Measured properties

Q: What unit cell has been measured for Ho2Cu2O5 (orthorhombic)?
A: a = 12.478 Å, b = 10.813 Å, c = 3.495 Å.

Task: give the experimental result for LaGa2 (P6/mmm, C32).
Answer: unit cell a = 4.33 Å, c = 4.4 Å

Q: What unit cell has been measured for Y2O3 (B-type)?
A: a = 13.91 Å, b = 3.483 Å, c = 8.593 Å.

Q: What unit cell has been measured for La10Si6O27 (P63/m, ceramic, apatite)?
A: a = 9.709 Å, c = 7.176 Å.